Values from experiment

compound, source, cohesive energy [kcal/mol]
"Ne (solid, at melting point)", experimental, 0.5
Rb2O (atomization energy per formula unit), experimental, 177.8
Kr (solid), experimental, 2.54
"Lu (heat of vaporization at 298 K, 298 K)", experimental, 102.2
"Al (atomisation enthalpy at 298 K, 298 K)", experimental, 77.5
"Cu (heat of sublimation to free atoms, 298 K)", experimental, 81.2
"B (heat of sublimation at 25 C, 298 K)", experimental, 141
"As (heat of atomization at 25 C, 298 K)", experimental, 69.4
TiN, experimental, 305
K (heat of sublimation), experimental, 22
"Np (enthalpy of vaporization at 298 K, 298 K)", experimental, 111.1
"C (graphite, enthalpy of atomization at 298 K, 298.15 K)", experimental, 170.89
"Po (at 298.15 K or the melting point, whichever is lower)", experimental, 34.5
"Ag (heat of sublimation at room temperature, 298 K)", experimental, 68
K (enthalpy of sublimation), experimental, 21.9
As (0 K), experimental, 69